Values from experiment

[measured] ReSi2 (tetragonal): density = 10.66 g/cm³
[measured] MgAl2(SO4)4(H2O)22 (P2, pickeringite): density = 1.79 g/cm³